Measured properties

[lab-measured] CsI (Tl-doped, specific gravity): density = 4.51 g/cm³
[lab-measured] CeB6 (cubic): density = 4.87 g/cm³
[lab-measured] Pa (298 K): density = 15.43 g/cm³
[lab-measured] Ce2S3 (cubic, 298 K): density = 5.02 g/cm³
[lab-measured] Cu3VS4 (sulvanite): density = 3.86 g/cm³
[lab-measured] CuHgSBr (orthorhombic, calculated from X-ray cell, 203 K): density = 6.62 g/cm³
[lab-measured] Mg0.8Fe0.2SiO3 (orthopyroxene): density = 3.35 g/cm³
[lab-measured] CsZnHoSe3 (orthorhombic, X-ray density from lattice parameters, 153 K): density = 5.604 g/cm³
[lab-measured] ScB12 (tetragonal): density = 2.89 g/cm³
[lab-measured] Mn4B (Fddd, δ, X-ray density): density = 6.87 g/cm³
[lab-measured] Cu2BaGeS4 (trigonal, from lattice parameters): density = 4.473 g/cm³
[lab-measured] Zn3(AsO4)2(H2O)8 (C2/m, koettigite): density = 3.33 g/cm³
[lab-measured] Ni: density = 8.903 g/cm³
[lab-measured] Co(BrO3)2(H2O)6 (298 K): density = 2.462 g/cm³
[lab-measured] Fe3(PO4)2 (P21/c, sarcopside, calculated from X-ray cell): density = 3.94 g/cm³
[lab-measured] Mg0.75Fe0.36Al1.90O4 (pleonaste, spinel, 298 K): density = 3.826 g/cm³
[lab-measured] (NH4)MgPO4(H2O) (dittmarite): density = 2.19 g/cm³
[lab-measured] Cu6As (algodonite, natural mineral): density = 8.38 g/cm³
[lab-measured] Sr2CdGe2OS6 (tetragonal): density = 3.76 g/cm³
[lab-measured] Cu (Fm-3m, fcc): density = 8.923 g/cm³
[lab-measured] Mg (specific gravity relative to water): density = 1.75 g/cm³
[lab-measured] Cd (calculated from X-ray cell): density = 8.64 g/cm³
[lab-measured] HfB2 (P6/mmm, C32, calculated from X-ray lattice constants): density = 11.1 g/cm³
[lab-measured] Be3Al2Si6O18 (beryl (emerald), natural emerald, Cr-bearing, typical value): density = 2.71 g/cm³